Reported measurements

[experimental] Mn2O3 (orthorhombic, 298 K): formation enthalpy = -958.1 kJ/mol
[experimental] AlPO4(H2O)2 (orthorhombic, 298.15 K): formation enthalpy = -2353 kJ/mol
[experimental] TiO2 (from enthalpy of combustion of the metal): formation enthalpy = -944.7 kJ/mol
[experimental] CsH (298 K): formation enthalpy = -54.2 kJ/mol
[experimental] CrB (298 K): formation enthalpy = -75.31 kJ/mol
[experimental] Ag2O (298 K): formation enthalpy = -30.5 kJ/mol
[experimental] Mg3N2: formation enthalpy = -461 kJ/mol
[experimental] NaNO2 (298 K): formation enthalpy = -358 kJ/mol